Laboratory data

| formula | density [g/cm³], measured |
|---|---|
| Cr4B (Fddd, D1f, orthorhombic, calculated from the unit cell) | 6.24 |
| Si3N4 (whiskers, typical manufacturer value) | 3.2 |
| GaAs (given as specific gravity, 298 K) | 5.3161 |
| VC | 5.649 |
| Nb3Sn (Pm-3n, Cr3Si type) | 8.95 |
| Na3P | 1.74 |
| Ti (Im-3m, β, 1173 K) | 4.4 |
| Cu2GeSe3 (tetragonal, 300 K) | 5.57 |
| AuCd3 (P63cm, Cu3P type, X-ray density) | 10.88 |
| AlO(OH) (boehmite) | 3.07 |
| B4C (ceramic, bulk ceramic) | 2.5 |
| UO2F2 (R-3m, calculated from X-ray cell) | 6.37 |
| Bi2U2O9(H2O)3 (uranospherite) | 6.36 |
| NaClO3 (P213, FeSi type) | 2.49 |
| LuN (cubic, theoretical density) | 11.59 |
| GeSTe (β, phase obtained by shock compression) | 4.7 |
| La0.8Ca0.2Cr0.87Co0.1Cu0.03O3 (powder, orthorhombic perovskite, X-ray density) | 6.18 |
| InTe (923 K) | 5.89 |
| Th (fcc (α)) | 11.7 |
| SrSO4 (celestite, given as specific gravity) | 3.95 |
| Fe2O3 (hematite, ore mineral, approximate, 298 K) | 5.2 |
| Mn(OH)2 (P-3m1, 298 K) | 3.26 |
| Be4Si2O7(OH)2 (bertrandite, approximate, natural mineral) | 2.6 |
| Na (78 K) | 1.01 |